Table 3. Band gap of some solids
Material	$E_g$ (eV)
Na₂ZnGe₂Se₆	2.36
NaSn0.5Fe0.5S2	1.5
Na₈Pb₂(Ge₂S₆)₂	2.43
sodium bromide	7.5